composition, source, refractive index
"LiNbO3 (at 546.08 nm, congruently melting composition, in the basal plane, 293 K)", measured, 2.3166
"As2Se3 (amorphous, at 10000 nm)", measured, 2.7789
"SiO2 (at 132275 nm, quartz, in the basal plane)", measured, 2.1175
"AlN (wurtzite, 300 K)", measured, 2.2
"Li2SO4(H2O) (at 589 nm, monoclinic, anisotropic crystal)", measured, 1.477
"BAs (F-43m, at 657 nm, zincblende, 298 K)", measured, 3.29
"AlO(OH) (at 589 nm, III, least principal value)", measured, 1.649
"NH4CNS (at 589 nm, greatest principal value, 298 K)", measured, 1.692